Measured properties

compound & method & activation energy of diffusion [kcal/mol] \\
\hline
Al (fcc, for Al) & experiment & 34 \\
Cu (fcc, for Zn) & experiment & 45.6 \\
Cu (Fm-3m, fcc, for H, 703 to 908 K) & experiment & 9.75 \\
Pd (for H) & experiment & 5.17 \\
ZrN (Fm-3m, polycrystal, rock-salt, chemical diffusion, for N, 1473 to 1773 K) & experiment & 79.4 \\
W (polycrystal, wires, 99.86% purity, for C, 2073 to 3073 K) & experiment & 40.4 \\
Fe (α, for C) & experiment & 19.2 \\
H2 (solid, for H2) & experiment & 0.38 \\
Fe (alloys with 0 to 4.7 at% Si, for Si, 1173 to 1723 K) & experiment & 52.5 \\
Re (chemical diffusion, dilute C, for C, 1503 to 2003 K) & experiment & 53 \\
Be (polycrystal, for V) & experiment & 58 \\
H2O (ice, 3H tracer, for H) & experiment & 15.7 \\
Al (polycrystal, for Pr, 793 to 903 K) & experiment & 22.07 \\
Fe3O4 (polycrystal, for Fe, 1043 to 1473 K) & experiment & 53.9 \\
H2O (ice, self-diffusion, for H2O) & experiment & 13.5 \\
Si (for Si, 1373 to 1573 K) & experiment & 118.5 \\
Fe0.79Cr0.21 (for Fe, 1273 to 1473 K) & experiment & 52.2 \\
Cu (bulk (lattice) diffusion, for Cr) & experiment & 53.5 \\
CuZn (β, ordered, 45.65-48.1 at.% Zn, curved Arrhenius plot, linear approximation, for Cu, 537 to 653 K) & experiment & 36.02 \\
Zr0.85Mo0.15 (polycrystal, for Zr, 1473 to 1773 K) & experiment & 53.5 \\
Nb (Im-3m, A2, for Nb) & experiment & 100 \\
Ag (infinite dilution, for Au) & experiment & 45.5 \\
Na2Si4O9 (amorphous, glass, self-diffusion, for Na, 573 to 688 K) & experiment & 19.3 \\
Cu (infinite dilution, for Hg) & experiment & 44 \\
Fe (α, for N, 773 to 1123 K) & experiment & 18.9 \\
Co0.93Cr0.07 (for Co, 1373 to 1623 K) & experiment & 79.3 \\
U (polycrystal, beta, for Co, 965 to 1036 K) & experiment & 27.45 \\
Ti (P63/mmc, α, 1 atm N2, measured above the α-β transformation point, for N, 1173 to 1873 K) & experiment & 45.3 \\
Fe (with 0.032% Sn, for Fe, 1323 to 1623 K) & experiment & 64.3 \\
ZrN (Fm-3m, polycrystal, rock-salt, chemical diffusion, for N, 1533 to 1993 K) & experiment & 53.6 \\
ZrO2 (interdiffusion, for O, 1148 to 1323 K) & experiment & 28.4 \\
LiF (tritium from neutron irradiation, below 500 C, for T) & experiment & 51 \\